Experimental results

[experimental] RbH2PO4 (r63, unclamped): Pockels coefficient = 14 pm/V
[experimental] BaTiO3 (tetragonal, effective rc = r33-(n1/n3)^3 r13, clamped): Pockels coefficient = 23 pm/V
[experimental] K0.6Li0.4NbO3 (r33): Pockels coefficient = 78 pm/V
[experimental] LiNbO3 (at 633 nm, r33, clamped and unclamped equal, absolute value, congruent, 1.5 mol% ZrO2): Pockels coefficient = 29 pm/V
[experimental] CdS (at 3390 nm, hexagonal 6mm, r13, unclamped, relative sign not shown): Pockels coefficient = 3.5 pm/V
[experimental] NaClO3 (at 590 nm, r41, unclamped): Pockels coefficient = 0.39 pm/V
[experimental] Ba2NaNb5O15 (at 633 nm, r23, unclamped): Pockels coefficient = 13 pm/V
[experimental] NH4H2PO4 (r41): Pockels coefficient = 21 pm/V
[experimental] NH4H2AsO4 (at 550 nm, tetragonal, paraelectric, r63, 298 K): Pockels coefficient = 9.2 pm/V
[experimental] BaTiO3 (at 546 nm, effective rc, clamped): Pockels coefficient = 23 pm/V
[experimental] SiO2 (quartz, r11, at 9 GHz): Pockels coefficient = 0.17 pm/V
[experimental] CuCl (r41, clamped, 298 K): Pockels coefficient = 2.4 pm/V